Experimental results

Measurements on Rh (Fm-3m, fcc, sublimation enthalpy at 298 K, 298 K) yield a cohesive energy of 556.9 kJ/mol.
Measurements on K2Cr2O7 (enthalpy of atomisation at 298.15 K, 298.15 K) yield a cohesive energy of 4777.4 kJ/mol.
By experiment, one obtains for Nd (enthalpy of atomization at 298.15 K, 298.15 K) a cohesive energy of 327.6 kJ/mol.
Measurements on Dy (hexagonal, heat of sublimation, 298 K) yield a cohesive energy of 298.2 kJ/mol.